Laboratory data

Mg2Zn11 (incongruent, peritectic to liquid + MgZn2) by measurement -> melting point 381 °C
NbN (Fm-3m, cubic B1) by measurement -> melting point 2330 °C
Ca3SiO5 (rhombohedral, approximate) by measurement -> melting point 2070 °C
Fe by measurement -> melting point 1539 °C
BiI3 by measurement -> melting point 408.5 °C
Li (bcc) by measurement -> melting point 181 °C
VF4 by measurement -> melting point 325 °C
TiMn4 (incongruent) by measurement -> melting point 1230 °C
Co4S3 (incongruent (peritectic)) by measurement -> melting point 930 °C
CuCl by measurement -> melting point 429 °C
P4S7 by measurement -> melting point 307 °C
ReF6 (body-centred cubic) by measurement -> melting point 18.7 °C
NaCN by measurement -> melting point 562.5 °C
Lu2O3 by measurement -> melting point 2427 °C
Al2O3 (R-3c, ceramic, α (corundum), 99.9% pure) by measurement -> melting point 2040 °C
ZnS (Ag-activated scintillator) by measurement -> melting point 1850 °C
Cr (0.3% Fe impurity, Ar atmosphere) by measurement -> melting point 1903 °C
Na2CdCl4 (incongruent) by measurement -> melting point 420 °C
PbBi6Te10 (rhombohedral, incongruent) by measurement -> melting point 578 °C
Rb (Im-3m, bcc) by measurement -> melting point 39 °C
LiYF4 (I41/a, scheelite) by measurement -> melting point 850 °C
S (monoclinic (β)) by measurement -> melting point 119.25 °C
Na1.6Ca0.2Al2Si5.2O14.4 (oligoclase) by measurement -> melting point 1250 °C
CeGa2 (congruent) by measurement -> melting point 1440 °C